## Sn (β, for Sn, along c)
Measured results
activation energy of diffusion: 1.1101 eV

## ZnS (for Au, 773 to 1073 K)
Measured results
activation energy of diffusion: 1.16 eV

## H2O (ice, self-diffusion, for O)
Measured results
activation energy of diffusion: 0.68 eV

## Si (for He, 773 to 1373 K)
Measured results
activation energy of diffusion: 0.58 eV